AuIn is metallic, so its forbidden gap is 0 eV.

Ba2InSbSe5's forbidden gap is around 1.92 eV.